Experimental results

Tl2CO3 (monoclinic, 298 K) by measurement -> standard entropy 159 J/(mol K)
Yb (298 K) by measurement -> standard entropy 59.9 J/(mol K)
LiBr (298 K) by measurement -> standard entropy 74.3 J/(mol K)
MgSO4 (298 K) by measurement -> standard entropy 92.3 J/(mol K)
SrTiO3 (298 K) by measurement -> standard entropy 108.37 J/(mol K)
CrF3 (hexagonal, 298 K) by measurement -> standard entropy 94.1 J/(mol K)
MnTiO3 (trigonal, 298 K) by measurement -> standard entropy 105 J/(mol K)
B2O3 (298 K) by measurement -> standard entropy 53.85 J/(mol K)
UAsTe (298.15 K) by measurement -> standard entropy 139.9 J/(mol K)
KNO3 (298 K) by measurement -> standard entropy 133 J/(mol K)
CaAl2O4 (orthorhombic) by measurement -> standard entropy 114 J/(mol K)
KF (cubic, 298 K) by measurement -> standard entropy 66.5 J/(mol K)
ErCl3(H2O)6 (298 K) by measurement -> standard entropy 398.7 J/(mol K)
Eu (298 K) by measurement -> standard entropy 77.8 J/(mol K)
TlCl3 (298 K) by measurement -> standard entropy 152.4 J/(mol K)
NiP3 (298 K) by measurement -> standard entropy 98.4 J/(mol K)
AgNO2 (298 K) by measurement -> standard entropy 128.2 J/(mol K)
SrNb2O6 (298.15 K) by measurement -> standard entropy 173.9 J/(mol K)